compound	density (experimental) [kg/m³]
W	19238
Li (200 K)	541
Pd (293 K)	11970
Sn (α, 293 K)	5750
Mo (1200 K)	10040
Ge (600 K)	5310
Fe3O4 (cubic, 293 K)	5180
ZrO2 (Fm-3m, cubic, calculated from the unit cell)	6090
MnAl2(Si2O6)(OH)4 (Ccce)	3040
Ge (293 K)	5363
Yb (α, 296 K)	6903
LiF (solid at melting point, 1121 K)	2340